Reported measurements

Task: give the experimental result for Sb (trigonal, 298 K).
Answer: elastic constant C13 27 GPa

Q: What elastic constant C13 has been measured for U (α, orthorhombic)?
A: 22 GPa.

Q: What elastic constant C13 has been measured for Li2B4O7 (298 K)?
A: 32 GPa.

Q: What elastic constant C13 has been measured for NbSe2?
A: 31 GPa.